Reported measurements

H2O (hexagonal ice, adiabatic, Hill average from single-crystal elastic constants, 250 K) was studied experimentally, and its bulk modulus equals 8.7 GPa. As measured, Cs is found to have a bulk modulus of 2.1 GPa. As measured, Re (Reuss value from single-crystal elastic constants, 298 K) is found to have a bulk modulus of 364 GPa. (Mg0.85Fe0.11)2SiH0.16O4 (Fd-3m, hydrous ringwoodite (γ), hydrous, 1.0 wt% H2O, adiabatic, Voigt-Reuss-Hill average, 298 K) was studied experimentally, and its bulk modulus equals 176 GPa. CaF2 (isothermal, 298 K) was studied experimentally, and its bulk modulus equals 82 GPa. Tb (polycrystal, 298 K) was studied experimentally, and its bulk modulus equals 39 GPa. Mg2SiO4 (polycrystal, adiabatic, Birch-Murnaghan fit, initial density 3.10 g/cm3) was studied experimentally, and its bulk modulus equals 129 GPa. PbMoO4 (wulfenite, adiabatic, 298 K) was studied experimentally, and its bulk modulus equals 72 GPa. CaF2 was studied experimentally, and its bulk modulus equals 82 GPa. Fe72Pt28 (adiabatic, 298 K) was studied experimentally, and its bulk modulus equals 120 GPa. As measured, CuAlS2 is found to have a bulk modulus of 94 GPa. As measured, NaAlSi2O6 (C2/c, jadeite, 300 K) is found to have a bulk modulus of 143 GPa.